Values from experiment

compound & method & density [g/cm³] \\
\hline
NaNO3 (soda nitre) & experiment & 2.3 \\
K2S3O6 (orthorhombic) & experiment & 2.3 \\
Ti (Im-3m, beta, from indirect measurements, 1158 K) & experiment & 4.3 \\
Pb0.93La0.07Zr0.65Ti0.35O3 (ceramic) & experiment & 7.8 \\
Li2MnO3 (monoclinic) & experiment & 3.9 \\
MnSc2S4 (Fd-3m, spinel) & experiment & 3 \\
CsGa(SO4)2(H2O)12 (alum, 298 K) & experiment & 2.1 \\
CaSi & experiment & 2.4 \\
CaSiO3 (wollastonite 1A) & experiment & 3 \\
PuOBr (tetragonal) & experiment & 9.1 \\
Be (given as specific gravity) & experiment & 1.8 \\
ThSiS (powder, tetragonal, calculated from X-ray cell) & experiment & 7.4 \\
CaF2 (298 K) & experiment & 3.2 \\
Ca(OH)2 (relative density) & experiment & 2.2 \\
Li2HfO3 (Cc, directly measured, not X-ray density) & experiment & 6.5 \\
Ar (Fm-3m, fcc) & experiment & 1.8 \\
KLi2AlSi4O10F2 (C2/m, polylithionite, natural mineral, some OH for F) & experiment & 2.8 \\
Al2Th (P6/mmm, powder, AlB2 type, X-ray density) & experiment & 6.8 \\
K2Au2GeS4 (from X-ray cell, 200 K) & experiment & 4.8 \\
UO (Fm-3m, rock salt, from lattice constant 4.91 A) & experiment & 14 \\
Pd (fcc, 298 K) & experiment & 12 \\
Mo2C (P63/mmc, hexagonal close-packed L'3, theoretical, from lattice parameters, 293 K) & experiment & 9.2 \\
Pb2CuCl2(OH)4 (P4mm, diaboleite) & experiment & 5.4 \\
La0.85Al0.15FeO3 (powder, X-ray cell density) & experiment & 6.2 \\
CaCO3 (Pnma, aragonite) & experiment & 2.9 \\
LiTaO3 (corundum, 298 K) & experiment & 7.5 \\
Ni50.0Mn28.9Ga21.1 & experiment & 8.1 \\
Ag3In5Se9 & experiment & 5.7 \\
GdN & experiment & 9.1 \\
Ca9H2Si6O18(OH)8(H2O)6 (jennite, calculated from X-ray cell) & experiment & 2.4 \\
SiO2 (high cristobalite (cubic; α-cristobalite in source), high-temperature form, stable 1470-1713 C) & experiment & 2.2 \\
Ba(Mn0.5Re0.5)O3 (perovskite-type) & experiment & 7.4 \\